formula	unit cell (experimental)
ZnGa2O4 (Fd-3m, spinel)	a = 8.37 Å
CuSbYb (P63mc, GaGeLi type)	a = 4.45 Å, c = 8 Å